{"formula": "CdS (P63mc, wurtzite)", "source": "experimental", "unit cell": "a = 4.12 Å, c = 6.682 Å"}